[measured] Co2SiO4 (Fd-3m, γ, spinel, isothermal, K' fitted simultaneously): bulk modulus = 203 GPa
[measured] AlSb: bulk modulus = 58.17 GPa
[measured] MgSiO3 (R-3, ilmenite, isotropic aggregate (VRH), 298 K): bulk modulus = 212 GPa
[measured] Mo (Im-3m, bcc, adiabatic, 293 K): bulk modulus = 260 GPa
[measured] LiH (natural Li isotopes, adiabatic, 298 K): bulk modulus = 31.67 GPa
[measured] Ge: bulk modulus = 78 GPa
[measured] MgO (from single-crystal elastic constants, 1473 K): bulk modulus = 122.2 GPa
[measured] NaF (Fm-3m, rock salt, isothermal, from single-crystal elastic constants, 295 K): bulk modulus = 46.05 GPa
[measured] CaAl2Si2O8 (anorthite, adiabatic, 298 K): bulk modulus = 84.2 GPa
[measured] SnO2 (Pnnm, CaCl2 type): bulk modulus = 204 GPa
[measured] WC (hexagonal): bulk modulus = 439 GPa
[measured] NaNO3 (nitratine, isothermal): bulk modulus = 25.8 GPa
[measured] BeB2 (ceramic, contains small amount of Be2B, density 2.25 g/cm3): bulk modulus = 163 GPa
[measured] TeO2 (powder, paratellurite, isothermal): bulk modulus = 44.4 GPa
[measured] LiF (from single-crystal elastic constants, 220 K): bulk modulus = 67.1 GPa
[measured] Pt (Birch equation fit, 300 K): bulk modulus = 274 GPa